OsAsS (arsenopyrite type, 298 K) by measurement -> unit cell c = 6.01 Å
Cu5As2 (koutekite) by measurement -> unit cell a = 11.54 Å, c = 14.36 Å
BiVO4 (I41/a, tetragonal scheelite type) by measurement -> unit cell a = 5.147 Å, c = 11.722 Å
FeV2O4 (Fd-3m, H1_1 (spinel type)) by measurement -> unit cell a = 8.49 Å
KGd(WO4)2 (monoclinic) by measurement -> unit cell a = 8.098 Å, b = 10.417 Å, c = 7.583 Å
BaSO4 (barite) by measurement -> unit cell a = 7.19 Å, b = 8.91 Å, c = 5.47 Å
CrCl3 (DO4) by measurement -> unit cell a = 5.99 Å, c = 17.38 Å
CeSmPbSi2S8 (trigonal) by measurement -> unit cell a = 8.937 Å, c = 26.509 Å
Zr4Co4Ge7 (V-phase) by measurement -> unit cell a = 13.228 Å, c = 5.229 Å
Nb2O5 (orthorhombic) by measurement -> unit cell a = 6.168 Å, b = 29.312 Å, c = 3.936 Å
PbClF (matlockite) by measurement -> unit cell a = 4.106 Å, c = 7.23 Å
ZrSe3 (ZrSe3 type) by measurement -> unit cell a = 5.41 Å, b = 3.77 Å, c = 9.45 Å